Laboratory data

Researchers measured Pb(Zr0.52Ti0.48)O3 (film, (100) textured gradient-free film on Si) and found that its static permittivity is 1620. Researchers measured La3Ga5SiO14 (langasite, along a) and found that its static permittivity is 19.62. Researchers measured KCl (Fm-3m, NaCl structure, at 1 kHz, 300 K) and found that its static permittivity is 4.8112. When LiTaO3 (high-frequency (electrical signal, not optical) value) is measured, the static permittivity is 43. When LiNbO3 (along c) is measured, the static permittivity is 29.7. When Ba4(La0.32Sm0.5Bi0.18)9.333Ti18O54 (ceramic, at microwave (GHz) frequency) is measured, the static permittivity is 120.2. When BN (ceramic, cubic, at 1 MHz) is measured, the static permittivity is 6.5. Researchers measured Mg2SiO4 (ceramic, forsterite, at 10 kHz) and found that its static permittivity is 6.2. When Ca0.67Nd0.33Ti0.67Al0.33O3 (ceramic, microwave frequency) is measured, the static permittivity is 41.98. When Si (high resistivity, microwave) is measured, the static permittivity is 12. When SiO2 (amorphous, fused quartz, typical at microwave frequencies) is measured, the static permittivity is 3.8. Researchers measured Al2O3 (ceramic, 99.5% pure alumina, typical value) and found that its static permittivity is 10. Researchers measured Lu2O3 (at 0.5 to 1.5 MHz, 293 K) and found that its static permittivity is 12.9. Researchers measured Ba3MgTa2O9 (ceramic, sintered at 1640 C) and found that its static permittivity is 24. When BaTiO3 (tetragonal 4mm, unclamped, along c) is measured, the static permittivity is 135. Researchers measured LiH3(SeO3)2 (epsilon33 component, 298 K) and found that its static permittivity is 46.